Laboratory data

formula & method & elastic constant C12 [GPa] \\
\hline
Zn (P63/mmc, hcp, 670 K) & experiment & 40.8 \\
NaCl (Fm-3m, rock salt) & experiment & 12.66 \\